## MnZn3 (P63/mmc, ε', Ni3Sn type, metastable quenched phase)
Measured results
magnetic order: ferromagnetic

## Sc2FeRh5B2 (P4/mbm, ordered Ti3Co5B2 type)
Measured results
magnetic order: ferromagnetic

## CuCr2Te4
Measured results
magnetic order: ferromagnetic

## Mn5Ge3 (P63/mcm, hexagonal Mn5Si3 (D8_8) type, possibly ferrimagnetic)
Measured results
magnetic order: ferromagnetic

## LaMnO3 (Pnma, orthorhombic perovskite (Pbnm), A-type layered, slightly canted with weak ferromagnetic component)
Measured results
magnetic order: antiferromagnetic

## TbTiO3 (perovskite, at low temperature; ferromagnetic below Curie temperature)
Measured results
magnetic order: ferrimagnetic

## Rb2CrCl4 (I4/mmm, K2NiF4 type)
Measured results
magnetic order: ferromagnetic

## Fe3O4 (magnetite, inverse spinel)
Measured results
magnetic order: ferrimagnetic

## VCl2 (P-3m1, CdI2 type, 3-sublattice)
Measured results
magnetic order: antiferromagnetic

## GdCu3Fe4O12 (perovskite)
Measured results
magnetic order: antiferromagnetic

## Cd0.2Co0.9Ti0.1Fe1.8O4 (Fd-3m, spinel)
Measured results
magnetic order: ferrimagnetic

## TmAl2 (powder, canted below about 3 K, collinear above)
Measured results
magnetic order: ferromagnetic

## PuH2 (Fm-3m, CaF2 type)
Measured results
magnetic order: antiferromagnetic

## NH4CuCl3
Measured results
magnetic order: antiferromagnetic

## Pt0.72Fe0.28 (k = [1/2 1/2 0] and [1/2 0 0] reflections together at low temperature)
Measured results
magnetic order: antiferromagnetic

## CePt3Si (CePt3B type, coexists with superconductivity)
Measured results
magnetic order: antiferromagnetic

## MnWO4 (P2/c, AF1 phase below 7.6 K)
Measured results
magnetic order: antiferromagnetic

## Dy3Co11B4 (P6/mmm)
Measured results
magnetic order: ferrimagnetic

## Fe2Si2O6 (orthoferrosilite, orthorhombic pyroxene, spins canted below 8 K)
Measured results
magnetic order: antiferromagnetic

## Cu3Mn2F12(H2O)12
Measured results
magnetic order: ferrimagnetic

## Y3Fe5O12 (amorphous, twin-roller quenched)
Measured results
magnetic order: antiferromagnetic

## FeSO4 (α)
Measured results
magnetic order: antiferromagnetic

## Cr0.9065Mo0.0935 (polycrystal)
Measured results
magnetic order: antiferromagnetic

## CoCr2O4 (spinel, conical spiral configuration)
Measured results
magnetic order: ferrimagnetic

## EuTiO3
Measured results
magnetic order: antiferromagnetic

## TaFe2
Measured results
magnetic order: antiferromagnetic

## UAuCu4 (polycrystal)
Measured results
magnetic order: antiferromagnetic

## ErSb (type II)
Measured results
magnetic order: antiferromagnetic

## ErFe4B (CeCo4B type)
Measured results
magnetic order: ferrimagnetic

## La0.6Sr0.4MnO3 (powder, rhombohedral)
Measured results
magnetic order: ferromagnetic

## Mn3NiN (noncollinear, Gamma5g structure at low temperature)
Measured results
magnetic order: antiferromagnetic

## FeNb3S6 (P6322)
Measured results
magnetic order: antiferromagnetic